- Si (acceptor, atomic configuration uncertain, for Pt): defect level below the conduction band (experimental) 0.28 eV
- Si (acceptor level, apparent activation energy, for Pt): defect level below the conduction band (experimental) 0.23 eV